Mn0.97Fe0.03CoSi (powder, TiNiSi type, 298 K) | lab-measured | unit cell a = 5.849 Å, b = 3.692 Å, c = 6.86 Å